Experiments find that AgF(H2O)2 (298 K) has a heat capacity of 31 cal/(mol K). Experiment gives GeO2 (hexagonal, 298 K) a heat capacity of 12 cal/(mol K).